Values from experiment

Researchers measured MnO (rocksalt, type II) and found that its magnetic order is antiferromagnetic.
When Fe0.5Ni0.5 is measured, the magnetic order is ferromagnetic.
When MnWO4 (P2/c, wolframite, frustrated AF1 phase) is measured, the magnetic order is antiferromagnetic.
When Tb (4.2 K) is measured, the magnetic order is ferromagnetic.
When TmCuSi is measured, the magnetic order is ferromagnetic.
Researchers measured LaFeO3 (Pnma, orthorhombic, G-type) and found that its magnetic order is antiferromagnetic.
Researchers measured PrCrO3 (Cr sublattice, canted with weak ferromagnetic component) and found that its magnetic order is antiferromagnetic.
When Mn3Ge (hexagonal, non-collinear triangular) is measured, the magnetic order is antiferromagnetic.
When Fe7Se8 (4c superstructure) is measured, the magnetic order is ferrimagnetic.
When FeCl2(H2O)2 (monoclinic) is measured, the magnetic order is antiferromagnetic.
When Dy2Fe14BH4.6 is measured, the magnetic order is ferrimagnetic.
Researchers measured UCo0.7Ru0.3Al (P-62m, ZrNiAl type) and found that its magnetic order is ferromagnetic.
When Co1.8Zn0.2TiO4 (Fd-3m, spinel) is measured, the magnetic order is ferrimagnetic.
When La0.5Ca0.45Na0.05MnO3 (powder) is measured, the magnetic order is ferromagnetic.
Researchers measured Dy3Al5O12 (Ia-3d, garnet, six-sublattice, zero field) and found that its magnetic order is antiferromagnetic.
When (Co0.2Cr0.2Fe0.2Mn0.2Ni0.2)3O4 (spinel) is measured, the magnetic order is ferrimagnetic.
Researchers measured NdCrO3 (orthorhombic) and found that its magnetic order is antiferromagnetic.
Researchers measured NiF2 (canted, with weak ferromagnetism) and found that its magnetic order is antiferromagnetic.
When TmRh4B4 (CeCo4B4 type) is measured, the magnetic order is antiferromagnetic.
Researchers measured FeO (bulk) and found that its magnetic order is antiferromagnetic.
Researchers measured EuSe (Fm-3m, NaCl structure, metamagnetic, spin arrangement field-sensitive) and found that its magnetic order is antiferromagnetic.
When CsO3 is measured, the magnetic order is antiferromagnetic.
Researchers measured Ni2MnAl (Pm-3m, B2, as-quenched) and found that its magnetic order is antiferromagnetic.
Researchers measured Mn3Cu0.3Ge0.7N (Pm-3m, powder, cubic antiperovskite) and found that its magnetic order is antiferromagnetic.